[lab-measured] PbS (galena, 298 K): static permittivity = 200
[lab-measured] La2O3 (film, nearly amorphous ALD film, derived from electrical measurements): static permittivity = 21